Experimental results

composition & method & density [g/cm³] \\
\hline
Na2Si2O5 (amorphous) & experiment & 2.49 \\
Na2SO4 (Fddd, thenardite, approximate, varies slightly with locality) & experiment & 2.66 \\
Cs2Pt(CN)4(H2O) (P61) & experiment & 3.66 \\
Pt0.908Ru0.092 & experiment & 20.67 \\
CaMg(CO3)2 (R-3, dolomite, from specific gravity) & experiment & 2.87 \\
Cu3(OH)2(CO3)2 (azurite, 298 K) & experiment & 3.787 \\
ZnAl2S4 (P63mc, β', 298 K) & experiment & 2.63 \\
Si (at 273 or 293 K) & experiment & 2.33 \\
U0.8Pu0.2N & experiment & 14.32 \\
AsI3 (hexagonal, 298 K) & experiment & 4.73 \\
K2SeO4 (orthorhombic, 293 K) & experiment & 3.066 \\
ZnO (hexagonal) & experiment & 5.61 \\
La (printed as specific gravity, 298 K) & experiment & 6.145 \\
KAlSi3O8 (orthoclase or microcline not distinguished) & experiment & 2.56 \\
Np (α) & experiment & 20.46 \\
KSr4(BO3)3 (Ama2, powder, X-ray density) & experiment & 4.143 \\
InAsO4(H2O) (triclinic, calculated from X-ray cell) & experiment & 4.598 \\
BaCo0.5Mo0.5O3 (perovskite, from unit-cell volume) & experiment & 6.601 \\
AsS (realgar, α, 292 K) & experiment & 3.506 \\
Ne (Fm-3m, fcc, 0 K) & experiment & 1.507 \\
B2O3 (normal trigonal BO3 network form) & experiment & 2.56 \\
SiC (α, whiskers with some particles) & experiment & 3.2 \\
YB12 (Fm-3m, UB12 type, X-ray density) & experiment & 3.43 \\
Ca0.4Ba0.6Fe11.7La0.3O19 (P63/mmc, ceramic, magnetoplumbite) & experiment & 5.23 \\
SiO2 (amorphous, film, thermal oxide grown in pure oxygen) & experiment & 2.23 \\
NaH2AsO4(H2O) (given as specific gravity) & experiment & 2.535 \\
CaSiO3 (α (pseudo-wollastonite)) & experiment & 2.9 \\
Ni (commercial purity) & experiment & 8.89 \\
NiSb (P63/mmc, breithauptite, natural mineral, minor Co and As) & experiment & 8.42 \\
CuSiF6(H2O)4 (monoclinic, 298 K) & experiment & 2.56 \\
PbO2 (298 K) & experiment & 9.4 \\
Zn (specific gravity relative to water at 4 C) & experiment & 7.14 \\